Experimental results

composition, source, magnetic order
YbMn2Ge2, measured, antiferromagnetic
La0.625Ca0.375MnO3 (metallic), measured, ferromagnetic